Reported measurements

composition, source, saturation moment per atom [μB]
"EuSe (Fm-3m, NaCl-type, 0 K)", measured, 3.35
"Tm (extrapolated to 0 K, 0 K)", measured, 7.14